Laboratory data

Researchers measured Pb(Mg0.3333Nb0.6667)0.67Ti0.33O3 (rhombohedral perovskite, polydomain, poled along [001], macroscopic 4mm, 298 K) and found that its piezoelectric coefficient d33 is 2820 pC/N.
Researchers measured (Ba0.85Ca0.15)(Ti0.9Zr0.1)O3 (ceramic, poled, sintered at 1500 C) and found that its piezoelectric coefficient d33 is 423 pC/N.
Researchers measured K0.5Na0.5NbO3 (ceramic, orthorhombic, sintered at 1080 C) and found that its piezoelectric coefficient d33 is 117 pC/N.
Researchers measured Pb(Mg0.3333Nb0.6667)0.71Ti0.29O3 ([001] single crystal, along [001]) and found that its piezoelectric coefficient d33 is 1540 pC/N.
Researchers measured K0.474Na0.474Li0.052Nb0.948Sb0.052O3 (ceramic, sintered 1100 C 2 h) and found that its piezoelectric coefficient d33 is 265 pC/N.
Researchers measured BaTiO3 (ceramic, poled, parallel to polarization) and found that its piezoelectric coefficient d33 is 140 pC/N.
Researchers measured PbNb2O6 and found that its piezoelectric coefficient d33 is 80 pC/N.
Researchers measured BaTiO3 (ceramic, poled, typical value) and found that its piezoelectric coefficient d33 is 149 pC/N.
When (Bi0.5Na0.5TiO3)0.92(BaTi0.95Hf0.05O3)0.08 is measured, the piezoelectric coefficient d33 is 135 pC/N.
When K0.5Na0.5NbO3 (film) is measured, the piezoelectric coefficient d33 is 64.5 pC/N.
Researchers measured PbFe0.5Nb0.5O3 (ceramic, perovskite, sintered, 94-96% dense) and found that its piezoelectric coefficient d33 is 250 pC/N.
When K0.25Na0.75NbO3 (pseudocubic (100)-oriented crystal, along [100]) is measured, the piezoelectric coefficient d33 is 145 pC/N.